composition & method & magnetic order \\
\hline
Ni2Mn0.75Cu0.25Ga & experiment & ferromagnetic \\
Co2VGa (Heusler) & experiment & ferromagnetic \\
Ca2FeReO6 (polycrystal, monoclinic distorted double perovskite) & experiment & ferrimagnetic \\
Fe2O3 (α, canted, at room temperature, 298 K) & experiment & antiferromagnetic \\
Eu8Ga16Ge30 (type-VIII clathrate) & experiment & ferromagnetic \\
Li0.33V2O5 (β, charge-ordered insulating ground state) & experiment & antiferromagnetic \\
GdBaCo2O5.5 (Co spins; ferromagnetic between Néel and Curie temperatures) & experiment & antiferromagnetic \\
Tl2MnF5(H2O) & experiment & antiferromagnetic \\
MnPS3 (C2/m, honeycomb-type spin arrangement) & experiment & antiferromagnetic \\
Co70B20P10 (amorphous) & experiment & ferromagnetic \\
Gd0.42Dy0.58 (ground state; antiferromagnetic oscillatory spin state in a range of about 20 K above the Curie point) & experiment & ferromagnetic \\
SmNi3CuB (metamagnetic transition at lower temperature) & experiment & ferromagnetic \\
Dy (moment along a-axis) & experiment & ferromagnetic \\
LaMn2Si2 (I4/mmm, ThCr2Si2 type, canted, conical below about 45 K) & experiment & ferromagnetic \\
Fe0.65Ni0.35 (298 K) & experiment & ferromagnetic \\
VBO3 (R-3c, calcite type) & experiment & ferromagnetic \\